Experimental results

Sr2CrSbO6 (double perovskite) | experimental | unit cell a = 5.576 Å, c = 7.847 Å
MnAl2O4 (Fd-3m, partially inverse spinel) | experimental | unit cell a = 8.242 Å
SO3 (γ (S3O9)) | experimental | unit cell a = 10.7 Å, b = 12.3 Å, c = 5.3 Å
Fe2B (tetragonal) | experimental | unit cell a = 5.11 Å
Fe0.91S (pyrrhotite 5C, orthorhombic) | experimental | unit cell a = 5.744 Å, b = 3.446 Å, c = 5.976 Å
Nb2Al (P42/mnm, FeCr (sigma) type) | experimental | unit cell a = 9.935 Å
NaCrSe2 (R-3m, α-NaFeO2 type, hexagonal axes) | experimental | unit cell a = 3.729 Å
Cr3Ge (Pm-3n, cubic) | experimental | unit cell a = 4.61 Å
Rh17Ge22 (I-42d, tetragonal) | experimental | unit cell a = 5.6 Å, c = 78.45 Å
NiSbS (pyrite type) | experimental | unit cell a = 5.91 Å
Bi25FeO39 (powder, cubic, secondary phase, calcined at 840 C) | experimental | unit cell a = 10.173 Å
ZrAu3 (TiCu3 type, orthorhombic) | experimental | unit cell a = 6.05 Å
CoO(OH) (R-3m, heterogenite) | experimental | unit cell a = 2.849 Å, c = 13.13 Å
XeF6 (cubic, phase stable -19.36 to 18.6 C) | experimental | unit cell a = 25.34 Å
Li4GeS4 (orthorhombic) | experimental | unit cell a = 14.001 Å, b = 7.766 Å, c = 6.193 Å
NaAl3(SO4)2(OH)6 (R3m, natroalunite) | experimental | unit cell a = 6.977 Å, c = 16.74 Å
Zr(HPO4)2(H2O) (powder, α, P21/n setting) | experimental | unit cell a = 9.06 Å, b = 5.29 Å, c = 15.455 Å
In (I4/mmm, A6 (tetragonal)) | experimental | unit cell c = 4.93 Å
FeOOH (δ', feroxyhyte) | experimental | unit cell a = 2.93 Å, c = 4.56 Å
Np (P4212, β, tetragonal) | experimental | unit cell a = 4.897 Å
La6MnGe2S14 (hexagonal) | experimental | unit cell a = 10.35 Å, c = 5.78 Å
Mg6(OH)8Si4O10 (antigorite) | experimental | unit cell a = 43.3 Å, b = 9.23 Å, c = 7.27 Å
Dy3CrS6 (orthorhombic) | experimental | unit cell a = 13.23 Å, b = 16.44 Å, c = 3.76 Å
MnFe2O4 (Fd-3m, jacobsite, spinel) | experimental | unit cell a = 8.51 Å